Measured properties

When ZnF2 (298 K) is measured, the standard entropy is 73.7 J/(mol K).

When NiCl2 (hexagonal, 298 K) is measured, the standard entropy is 98.1 J/(mol K).

Researchers measured CaCl2 (298 K) and found that its standard entropy is 113.8 J/(mol K).

When PbO (298.15 K) is measured, the standard entropy is 67.84 J/(mol K).

When NiS (298 K) is measured, the standard entropy is 53 J/(mol K).

Researchers measured Al2S3 (α (hexagonal), 298.15 K) and found that its standard entropy is 116.85 J/(mol K).

Researchers measured Tl2O (298 K) and found that its standard entropy is 134.31 J/(mol K).

Researchers measured Ag2O (298 K) and found that its standard entropy is 121.8 J/(mol K).

Researchers measured TiN (298 K) and found that its standard entropy is 30 J/(mol K).

When ZrSiO4 (zircon, 298 K) is measured, the standard entropy is 82.52 J/(mol K).

When PuF4 (298 K) is measured, the standard entropy is 147.25 J/(mol K).

Researchers measured CeO2 (298 K) and found that its standard entropy is 62 J/(mol K).

Researchers measured LiBO2 (monoclinic, 298 K) and found that its standard entropy is 51.7 J/(mol K).

Researchers measured CaMgSi2O6 (C2/c, diopside, 298 K) and found that its standard entropy is 142.7 J/(mol K).

Researchers measured As2O5 (298.15 K) and found that its standard entropy is 105.06 J/(mol K).

Researchers measured NiO (α, NaCl type, 298 K) and found that its standard entropy is 38 J/(mol K).